Task: give the experimental result for BaLu0.5Nb0.5O3 (perovskite, cubic or pseudocubic cell).
Answer: unit cell a = 4.187 Å